[measured] AlN (at 589 nm, hexagonal, greatest principal value): refractive index = 2.18
[measured] CdS (at 589 nm, in the basal plane): refractive index = 2.501
[measured] SiO2 (at 589 nm, tridymite, single value listed): refractive index = 1.47
[measured] Ag2HPO4 (at 589 nm, in the basal plane, 298 K): refractive index = 1.8036
[measured] Na3.06K0.97Mg0.38Ca0.05Sr0.03Ba0.02Al5.15Si30.86O72(H2O)17.25 (at 589 nm, ferrierite, natural sample, analysed composition, least principal value): refractive index = 1.473
[measured] Al2O3 (sapphire, infrared, near transmission peak): refractive index = 1.7
[measured] BaCdBr4(H2O)4 (at 589 nm, middle principal value, 298 K): refractive index = 1.702
[measured] P (at 589 nm, tetragonal, in the basal plane): refractive index = 2.72
[measured] Si3N4 (amorphous, at 400 nm): refractive index = 2.072
[measured] CsCl (at 589 nm, cubic, 298 K): refractive index = 1.6418
[measured] LaSF (tetragonal, PbFCl type, least principal value): refractive index = 2.06
[measured] CaF2 (film, nominal value for optical coatings): refractive index = 1.43
[measured] TlCr(SO4)2(H2O)12 (at 656 nm, alum, 282 to 298 K): refractive index = 1.5192
[measured] NH4NaHPO4(H2O)4 (at 589 nm, microcosmic salt, middle principal value): refractive index = 1.442
[measured] ZnAl4(OH)12SO4(H2O)3 (at 589 nm, middle principal value): refractive index = 1.525
[measured] SiO2 (at 589 nm, quartz, amethyst variety, greatest principal value): refractive index = 1.553
[measured] Al (at 488 nm): refractive index = 0.77
[measured] Gd2O3 (film, at 550 nm, wavelength approximate): refractive index = 1.8
[measured] Ca2OBr2(H2O)3 (at 589 nm, greatest principal value): refractive index = 1.645
[measured] Co (at 701 nm, along c): refractive index = 2.66
[measured] Be3Al2(SiO3)6 (at 589 nm, beryl, greatest principal value): refractive index = 1.589
[measured] Mg1.6Fe0.4SiO4 (at 589 nm, olivine, middle principal value): refractive index = 1.69
[measured] Al2SiO5 (at 589 nm, sillimanite, mean index): refractive index = 1.66
[measured] PbMoO4 (at 643.85 nm, in the basal plane, 292.65 K): refractive index = 2.3812